Values from experiment

- RuSr2Gd0.5Eu0.5Cu2O8 (powder, Ru-1212, tetragonal, 298 K): unit cell (lab-measured) a = 3.84 Å, c = 11.57 Å